Experimental results

[experimental] Be (fiber): shear modulus = 135.1 GPa
[experimental] CoSb3 (Im-3, skutterudite, 99% dense, 298 K): shear modulus = 60 GPa